Measured properties

Researchers measured Sn (along c, 78 to 293 K) and found that its linear thermal expansion coefficient is 25.9 10⁻⁶/K.
When Mn3Cu0.4Ge0.6N (polycrystal, antiperovskite, maximum magnitude, near Neel temperature, 250 to 290 K) is measured, the linear thermal expansion coefficient is -65 10⁻⁶/K.
Researchers measured TiO2 (P42/mnm, rutile, along a, 673 to 1073 K) and found that its linear thermal expansion coefficient is 8.3 10⁻⁶/K.
Researchers measured Y3Al5O12 (garnet, doped with 0.725 wt% Nd, along [111], 273 to 523 K) and found that its linear thermal expansion coefficient is 7.8 10⁻⁶/K.
Researchers measured NiAl (Pm-3m, B2, 873 K) and found that its linear thermal expansion coefficient is 13.2 10⁻⁶/K.
When C (graphite, along c, 293 K) is measured, the linear thermal expansion coefficient is 25 10⁻⁶/K.
When Cr2O3 is measured, the linear thermal expansion coefficient is 7.3 10⁻⁶/K.
When BN (ceramic, hot-pressed, perpendicular orientation, 298 to 623 K) is measured, the linear thermal expansion coefficient is 10.15 10⁻⁶/K.